{"formula": "Bi0.5Na0.35K0.1Li0.05TiO3 (ceramic)", "source": "experimental", "piezoelectric coefficient d33 [pC/N]": 223}
{"formula": "Li0.04K0.44Na0.52Nb0.85Ta0.15O3 (ceramic)", "source": "experimental", "piezoelectric coefficient d33 [pC/N]": 200}
{"formula": "AlN (P63mc, film, wurtzite, effective d33,f of film clamped on substrate, Pt/Si)", "source": "experimental", "piezoelectric coefficient d33 [pC/N]": 3.4}
{"formula": "K0.465Na0.465Li0.07NbO3 (ceramic, 298 K)", "source": "experimental", "piezoelectric coefficient d33 [pC/N]": 240}
{"formula": "GaN (P63mc, wurtzite)", "source": "experimental", "piezoelectric coefficient d33 [pC/N]": 2.13}
{"formula": "CsNO3 (sign convention uncertain)", "source": "experimental", "piezoelectric coefficient d33 [pC/N]": 0.5}
{"formula": "PbZn0.3067Nb0.6133Ti0.08O3 (rhombohedral, approximate, highest reported, poled near-morphotropic crystal, field-induced strain, along [001])", "source": "experimental", "piezoelectric coefficient d33 [pC/N]": 2500}
{"formula": "MoSSe (monolayer, Janus, hexagonal, Janus monolayer on graphite, out-of-plane)", "source": "experimental", "piezoelectric coefficient d33 [pC/N]": 0.1}
{"formula": "BaTiO3 (ceramic, tetragonal perovskite, grain-oriented ceramic, given in pm/V, along [111])", "source": "experimental", "piezoelectric coefficient d33 [pC/N]": 500}
{"formula": "K0.5Na0.5NbO3 (ceramic, well-densified)", "source": "experimental", "piezoelectric coefficient d33 [pC/N]": 160}
{"formula": "Pb3ZnNb2O9 (rhombohedral, field along [001], engineered domain state, along [001])", "source": "experimental", "piezoelectric coefficient d33 [pC/N]": 1100}
{"formula": "Bi0.52Pb0.48Mg0.091Ti0.571Fe0.156Sc0.182O3", "source": "experimental", "piezoelectric coefficient d33 [pC/N]": 328}
{"formula": "Bi0.47Na0.4465Ag0.0235Ba0.06TiO3 (ceramic, poled ceramic, 298 K)", "source": "experimental", "piezoelectric coefficient d33 [pC/N]": 168}
{"formula": "BaTiO3 (ceramic, grain-oriented by templated grain growth, maximum value)", "source": "experimental", "piezoelectric coefficient d33 [pC/N]": 529}
{"formula": "PbNb2O6 (orthorhombic tungsten bronze, bulk)", "source": "experimental", "piezoelectric coefficient d33 [pC/N]": 57}
{"formula": "Pb(Ni0.3333Nb0.6667)0.5Ti0.345Zr0.155O3 (ceramic, perovskite)", "source": "experimental", "piezoelectric coefficient d33 [pC/N]": 900}
{"formula": "CaBi4Ti4O12 (ceramic, Aurivillius)", "source": "experimental", "piezoelectric coefficient d33 [pC/N]": 14}
{"formula": "Bi0.43Pb0.57Sc0.43Ti0.57O3 (rhombohedral perovskite, poled, along [001], 298 K)", "source": "experimental", "piezoelectric coefficient d33 [pC/N]": 1150}
{"formula": "Sr2Bi4Ti5O18 (ceramic, bismuth layer-structured, m = 5, orthorhombic, poled, nonoriented, ordinarily fired)", "source": "experimental", "piezoelectric coefficient d33 [pC/N]": 26}
{"formula": "(K0.6Na0.4Nb0.965Sb0.035O3)0.95(BaZrO3)0.02(Bi0.5K0.5HfO3)0.03 (ceramic, R-T phase coexistence, 298 K)", "source": "experimental", "piezoelectric coefficient d33 [pC/N]": 570}
{"formula": "La2Ti2O7 (ceramic, perovskite layer, textured, approximate, 298 K)", "source": "experimental", "piezoelectric coefficient d33 [pC/N]": 2.6}
{"formula": "Bi0.73Ba0.27Fe0.69Ti0.29Zn0.02O3 (ceramic, perovskite, coarse-grained, doped with 0.17 wt% MnO2)", "source": "experimental", "piezoelectric coefficient d33 [pC/N]": 145}
{"formula": "ZnS (hexagonal)", "source": "experimental", "piezoelectric coefficient d33 [pC/N]": 3.23}
{"formula": "Pb(Zn0.3333Nb0.6667)0.92Ti0.08O3 (perovskite, effective coefficient along cut direction, along [001])", "source": "experimental", "piezoelectric coefficient d33 [pC/N]": 2070}